For K2La2Ti3O10, Eg = 3.6 eV.

LaPO4 is characterized by a bandgap of around 8.7 eV.